[measured] W1.17N (R-3m, film, δ_R^VI, X-ray density from approximate composition): density = 13.6 g/cm³
[measured] Sr2Al(AsO4)2(OH) (grandaite, calculated from X-ray cell): density = 4.378 g/cm³
[measured] Na3NO3SO4(H2O) (darapskite, 293 K): density = 2.2 g/cm³
[measured] Cr (rounded value, 298 K): density = 7 g/cm³
[measured] CdY4S7 (monoclinic, experimental): density = 4.15 g/cm³
[measured] Ce2(SO4)3(H2O)9 (hexagonal): density = 2.83 g/cm³
[measured] MnB (orthorhombic, 298 K): density = 6.45 g/cm³
[measured] SiO2 (C2/c, coesite): density = 2.9 g/cm³